- AgAlP2Se6 (monoclinic, cell setting with beta = 107.2 deg): unit cell (lab-measured) c = 7.028 Å
- Nd1.855Ce0.145CuO3.95 (ceramic, annealed 30 h in argon, weak impurity peaks): unit cell (lab-measured) a = 3.947 Å, c = 12.084 Å
- SrCr6Fe6O19 (P63/mmc, magnetoplumbite, along a, 298 K): unit cell (lab-measured) a = 5.844 Å
- Zr0.1Rh0.9 (Rh solid solution, quenched from 1000 C): unit cell (lab-measured) a = 3.835 Å
- AuPb2BiTe2S3 (buckhornite, orthorhombic): unit cell (lab-measured) a = 4.108 Å
- NH4I (Fm-3m, NaCl type, 293 K): unit cell (lab-measured) a = 7.2 Å
- KNbO3 (orthorhombic): unit cell (lab-measured) a = 3.973 Å, b = 5.695 Å
- BN (hexagonal): unit cell (lab-measured) a = 2.5 Å, c = 6.7 Å
- Zn(NH3)3F2: unit cell (lab-measured) a = 7.709 Å, b = 10.876 Å, c = 11.481 Å
- ErNiB4 (YCrB4 type, 298 K): unit cell (lab-measured) b = 11.544 Å
- HgTe (F-43m, sphalerite): unit cell (lab-measured) a = 6.44 Å
- Li2ZrO3: unit cell (lab-measured) a = 5.43 Å, b = 9.03 Å, c = 5.43 Å
- ZrSe3 (monoclinic): unit cell (lab-measured) a = 5.41 Å, b = 3.77 Å, c = 9.45 Å
- Pr1.105Fe4B4 (Fe-B sublattice subcell of composite structure, 298 K): unit cell (lab-measured) c = 3.88 Å
- Ni74Al18.5Fe7.5 (polycrystal, nanocrystalline, partly disordered after high-pressure shear): unit cell (lab-measured) a = 3.585 Å
- U3Bi4 (I-43d, Th3P4 type): unit cell (lab-measured) a = 9.369 Å